Experiment gives Tl2Ba2CuO6 (orthorhombic Tl-2201) a superconducting temperature of 93 K.